compound	electronic permittivity (experimental)
SiC (high frequency; cubic and hexagonal gave similar results)	6.7